Reported measurements

According to lab measurements, Bi3Mn4O12(NO3) (P3, powder, Bi(1)-O(1), for Bi-O) has a bond length of 2.29 Å.

In the laboratory, ZrI3 (for Zr-I) shows a bond length of 2.88 Å.

In the laboratory, SmOCl (P4/nmm, PbFCl type, four M-O bonds, for Sm-O) shows a bond length of 2.3 Å.

According to lab measurements, NaCrSi2O6 (ureyite, clinopyroxene, middle of three Cr-O distances (2x), for Cr-O) has a bond length of 2.011 Å.

According to lab measurements, Mg2SiO4 (Pnma, forsterite, mean over SiO4 tetrahedron, for Si-O, 1873 K) has a bond length of 1.632 Å.

According to lab measurements, K2CuF4 (distorted K2NiF4 type, 4 short bonds of distorted octahedron, for Cu-F) has a bond length of 1.92 Å.

According to lab measurements, Mg6.6Fe0.4(SiO4)3F(OH) (Pnma, humite, mean over Si1 tetrahedron, for Si-O) has a bond length of 1.629 Å.

According to lab measurements, Y0.6Pr0.4Ba2Cu3O7 (orthorhombic, Cu(1)-O(4) bond, for Cu-O) has a bond length of 1.9526 Å.

According to lab measurements, Fe (Fm-3m, γ (fcc), high-temperature phase, stable above 1183 K, for Fe-Fe) has a bond length of 2.58 Å.

According to lab measurements, Ho7FeI12 (R-3, shortest Ho-Ho in cluster, for Ho-Ho, 293 K) has a bond length of 3.6394 Å.

In the laboratory, I2O5 (shortest terminal I-O (I1-O2) of several, for I-O) shows a bond length of 1.77 Å.

In the laboratory, Tc (hP2, for Tc-Tc, 298 K) shows a bond length of 2.707 Å.